Experimental results

As measured, K2Ni(SO4)2(H2O)6 (along c) is found to have a static permittivity of 5.52.
As measured, Ca(Li0.3333Nb0.6667)O3 (ceramic, microwave frequency, oxygen-deficient O3-δ) is found to have a static permittivity of 30.